According to lab measurements, MgO (from infrared oscillator fit, 295 K) has a static permittivity of 9.64.
In the laboratory, Ca0.5Ba0.5(Sc0.5Nb0.5)O3 (ceramic, perovskite, microwave frequency) shows a static permittivity of 47.
According to lab measurements, Ba0.7Pb0.3TiO3 (film, perovskite, at 1 kHz, 0.20 um sol-gel polycrystalline film on BaPbO3, 293 K) has a static permittivity of 480.
According to lab measurements, Ca0.7Sm0.3Ti0.85Mg0.15O3 (ceramic, at 4.1 GHz) has a static permittivity of 57.
According to lab measurements, ZrO2 (approximate) has a static permittivity of 27.
In the laboratory, AlN (P63mc, film, wurtzite, film on stainless steel foil, along c) shows a static permittivity of 10.5.
In the laboratory, PbTiO3 (tetragonal, clamped, along c) shows a static permittivity of 31.
In the laboratory, LiTaO3 (clamped (constant strain), in the basal plane) shows a static permittivity of 42.6.
According to lab measurements, Si3N4 (amorphous, film, plasma assisted CVD) has a static permittivity of 6.5.
In the laboratory, LaAlO3 (approximate, 298 K) shows a static permittivity of 23.
According to lab measurements, La2O3 (approximate, 298 K) has a static permittivity of 24.
In the laboratory, Se (amorphous, quasi-static, 298 K) shows a static permittivity of 6.15.
In the laboratory, Bi12GeO20 (cubic, free (constant stress)) shows a static permittivity of 41.
According to lab measurements, CaTiO3 (ceramic, microwave frequency) has a static permittivity of 175.
According to lab measurements, CaCO3 (calcite, at 10 kHz, in the basal plane, 293 K) has a static permittivity of 8.3.
In the laboratory, Al2O3 (ceramic, microwave dielectric ceramic) shows a static permittivity of 10.05.
According to lab measurements, SiO2 (amorphous, at 8600 MHz, high-hydroxyl low-alkali silica, 298 K) has a static permittivity of 3.78.
According to lab measurements, NH4H2AsO4 (KH2PO4 type, unclamped (constant stress), along a) has a static permittivity of 75.
In the laboratory, K2SO4 (at 2 MHz, 298 K) shows a static permittivity of 6.4.
According to lab measurements, Si3N4 (at 6 GHz, polymorph unclear) has a static permittivity of 8.2.
According to lab measurements, PbNb2O6 (ceramic, poled ceramic, along poled axis, constant stress, along c) has a static permittivity of 225.
In the laboratory, SnSe (orthorhombic, distorted NaCl) shows a static permittivity of 45.
According to lab measurements, PbTiO3 (approximate, at 1 kHz, 298 K) has a static permittivity of 200.
According to lab measurements, TiO2 (film, gate dielectric on S-passivated InP, post-metallization annealed) has a static permittivity of 39.